Sn (200 K) | measured | thermal conductivity 73.4 W/(m K)
Al2O3 (hexagonal, 500 K) | measured | thermal conductivity 24.2 W/(m K)